compound & method & hole mobility [cm²/(V s)] \\
\hline
Si (relatively pure, lattice scattering limited, 300 K) & experiment & 400 \\
GaAs (2.4e+16 carriers per cm³, p-type, neutron transmutation doped, compensated, annealed 830 C, Hall, 298 K) & experiment & 341 \\
AlAs0.16Sb0.84 (film, 1.4e+19 carriers per cm³, p-type, Be-doped, MBE, Hall, 77 K) & experiment & 160 \\
LaSe2 (film, 1.2e+19 carriers per cm³, p-type, sputtered and selenized at 800 C, Hall) & experiment & 1.9 \\
MnO (drift, 298 K) & experiment & 3e-05 \\
Si (approximate value, 298 K) & experiment & 400 \\
GaAs (low field, approximate, 298 K) & experiment & 320 \\
Si (intrinsic, lattice mobility, drift, 300 K) & experiment & 480 \\
ZnO (film, 9e+16 carriers per cm³, N-doped p-type, grown by MBE) & experiment & 2 \\
BN (F-43m, zincblende, 300 K) & experiment & 500 \\
Mg2Ge (298 K) & experiment & 110 \\
ZnGeP2 (8.7e+16 carriers per cm³, chalcopyrite, p-type, Ga-doped, Hall, 300 K) & experiment & 0.18 \\